Values from experiment

- KNiF3 (perovskite type): unit cell (measured) a = 4.012 Å
- Mg2SnO4 (Fd-3m, spinel): unit cell (measured) a = 8.58 Å
- Ag2Te (II, cubic, 523 K): unit cell (measured) a = 6.585 Å
- CaTiO3 (perovskite, natural crystal, Ce-bearing with some Nb): unit cell (measured) a = 5.453 Å, b = 7.66 Å, c = 5.397 Å
- Hg4GeS6 (low-temperature monoclinic): unit cell (measured) b = 7.127 Å
- MnFe0.5Cr1.5O4 (Fd-3m, spinel): unit cell (measured) a = 8.45 Å
- HfO2 (monoclinic, baddeleyite type): unit cell (measured) a = 5.116 Å, b = 5.172 Å, c = 5.295 Å
- LaMn2O5: unit cell (measured) a = 7.67 Å, b = 8.66 Å, c = 5.72 Å